Experimental results

In the laboratory, Mg (P63/mmc, hcp, first of two lattice directions, for Mg) shows a diffusion prefactor D0 of 1 cm²/s.
According to lab measurements, Fe (bcc, for Si) has a diffusion prefactor D0 of 0.4 cm²/s.
According to lab measurements, Cu (for Ni) has a diffusion prefactor D0 of 1.93 cm²/s.
In the laboratory, Zr (polycrystal, α, for Be, 933 to 1120 K) shows a diffusion prefactor D0 of 0.33 cm²/s.
In the laboratory, AlSb (from AlSb growth between Al and Sb layers, for Al) shows a diffusion prefactor D0 of 0.73 cm²/s.
According to lab measurements, U (γ, for U, 1073 to 1343 K) has a diffusion prefactor D0 of 0.0017 cm²/s.
According to lab measurements, Ni75.1Al24.9 (Pm-3m, L1_2, for Fe) has a diffusion prefactor D0 of 130 cm²/s.
According to lab measurements, AlNi (polycrystal, for In, 1273 to 1623 K) has a diffusion prefactor D0 of 0.00398 cm²/s.
In the laboratory, Si (chemical diffusion, for H, 1363 to 1473 K) shows a diffusion prefactor D0 of 0.0094 cm²/s.
In the laboratory, ZrC0.97 (for Zr, 2573 to 3073 K) shows a diffusion prefactor D0 of 1000 cm²/s.
According to lab measurements, Si (for Ga) has a diffusion prefactor D0 of 180 cm²/s.
In the laboratory, Mo (for W, 1973 to 2373 K) shows a diffusion prefactor D0 of 3.18 cm²/s.
According to lab measurements, In (for Ag, along c, 298 to 413 K) has a diffusion prefactor D0 of 0.11 cm²/s.
According to lab measurements, U (γ, chemical diffusion, dilute solute, for Ba, 1123 to 1313 K) has a diffusion prefactor D0 of 0.112 cm²/s.
According to lab measurements, Ni (for Au, 1173 to 1373 K) has a diffusion prefactor D0 of 2 cm²/s.
According to lab measurements, SrF2 (Fm-3m, fluorite, intrinsic, for Sr) has a diffusion prefactor D0 of 11000 cm²/s.
In the laboratory, Au (for Ag, 972 to 1280 K) shows a diffusion prefactor D0 of 0.072 cm²/s.
In the laboratory, Si (for O, 1373 to 1553 K) shows a diffusion prefactor D0 of 0.091 cm²/s.
In the laboratory, Ti (polycrystal, β, second term (A2) of two-exponential fit, for Mo, 1173 to 1923 K) shows a diffusion prefactor D0 of 0.008 cm²/s.
In the laboratory, Tl (α, hexagonal, for Tl, in the basal plane, 420 to 500 K) shows a diffusion prefactor D0 of 0.4 cm²/s.
According to lab measurements, Al (fcc, for Al) has a diffusion prefactor D0 of 0.1 cm²/s.
In the laboratory, NaCl (vacancy-pair contribution only, for Cl) shows a diffusion prefactor D0 of 990 cm²/s.
According to lab measurements, Ti (Im-3m, β, above about 1200 C, for Mo) has a diffusion prefactor D0 of 0.24 cm²/s.
According to lab measurements, Co (polycrystal, for Co, 896 to 1745 K) has a diffusion prefactor D0 of 0.55 cm²/s.